{"formula": "Rb2Co(SO4)2(H2O)6 (at 656 nm, least principal value)", "source": "lab-measured", "refractive index": 1.5}